| formula | linear thermal expansion coefficient [10⁻⁶/K], experimental |
|---|---|
| La0.4Sr0.6Ti0.4Mn0.6O3 (mean, in air, oxygen-nonstoichiometric, 303 to 1373 K) | 11.9 |
| CaF2 | 25 |
| Zr (273 to 373 K) | 5.83 |
| Zr (273 to 373 K) | 6.3 |
| Gd (2 K) | 0.022 |
| Er2(MoO4)3 (orthorhombic Sc2(WO4)3 type, along c, 298 to 1073 K) | -8.57 |
| Ti3AlCN (along a) | 6 |
| Bi2V0.95Ti0.05O5.5 (oxygen-deficient (5.5-δ), range spans α/β and β/γ transitions, 298 to 1073 K) | 9.56 |